Laboratory data

Q: What defect level above the valence band has been measured for Si (acceptor, substitutional, implanted, annealed 900 C, for In)?
A: 0.16 eV.

Task: give the experimental result for CdSe (donor (0/+), substitutional on cation site, for Fe).
Answer: defect level above the valence band 0.64 eV

Q: What defect level above the valence band has been measured for Si (0/+, interstitial Ni, for Ni-B pair)?
A: 0.14 eV.

Task: give the experimental result for Ge (acceptor, low concentration, for B).
Answer: defect level above the valence band 0.0104 eV

Task: give the experimental result for Ge (dopant ionization energy, extrinsic photoconductor, for Zn).
Answer: defect level above the valence band 0.031 eV

Q: What defect level above the valence band has been measured for InSb (F-43m, acceptor, for Cu)?
A: 0.056 eV.

Task: give the experimental result for ZnS (donor (0/+), substitutional on cation site, for Cr).
Answer: defect level above the valence band 1.74 eV

Task: give the experimental result for C (diamond, acceptor, substitutional, activation energy, for B).
Answer: defect level above the valence band 0.37 eV